[measured] Mo2Ba(P2O7)2: monoclinic angle β = 103.63 °
[measured] CaZrSi2O7 (gittinsite, natural, Mongolia): monoclinic angle β = 100.81 °
[measured] Ca2(Mg4.6Al1.4)(Si2.5Al5.5)O20(OH)4 (xanthophyllite): monoclinic angle β = 100.3 °
[measured] Cu1.78S (roxbyite): monoclinic angle β = 90 °
[measured] Mg1.64Fe1.36(PO4)2(OH)0.15(H2O)7.85 (baricite): monoclinic angle β = 105 °
[measured] Sr13.72Al12.32Eu0.28Si60.2O4.2N99.4 (monoclinic): monoclinic angle β = 90.121 °
[measured] Na5P3O10 (monoclinic): monoclinic angle β = 96.95 °
[measured] NaMoP2O7 (NaFeP2O7 (II) type): monoclinic angle β = 111.87 °
[measured] KRbO6 (RbO3 type, disordered K/Rb): monoclinic angle β = 122.83 °
[measured] K3H(SO4)2 (deuterated, D in place of H): monoclinic angle β = 103 °
[measured] K2Mg(SO4)2(H2O)4 (leonite): monoclinic angle β = 95.4 °
[measured] Tl4GeSe4 (monoclinic): monoclinic angle β = 106.54 °